| formula | unit cell, lab-measured |
|---|---|
| N2O3PtF6 (powder, cubic) | a = 10.605 Å |